{"formula": "K2Zn(SO4)2 (475 K)", "source": "experimental", "transition pressure [GPa]": 0.3923}
{"formula": "Tl (P63/mmc, hcp (hP2, Mg type), to ccp (cF4, Cu type), 298 K)", "source": "experimental", "transition pressure [GPa]": 4}
{"formula": "CaCO3 (calcite II, to calcite III)", "source": "experimental", "transition pressure [GPa]": 1.77}
{"formula": "Se (to Se-IV, 300 K)", "source": "experimental", "transition pressure [GPa]": 35}